Measured properties

Co0.199Ni0.801 (K1; composition converted from mass %, 293 K) was studied experimentally, and its magnetic anisotropy constant equals -0.0004 MJ/m³. MgFe2O4 (K1, approximate) was studied experimentally, and its magnetic anisotropy constant equals -0.004 MJ/m³. As measured, Ni0.7Co0.004Fe2.2O4 (cubic ferrite, 293 K) is found to have a magnetic anisotropy constant of -0.001 MJ/m³. Mn0.15Zn0.19Fe2.66O4 (293 K) was studied experimentally, and its magnetic anisotropy constant equals -0.0076 MJ/m³.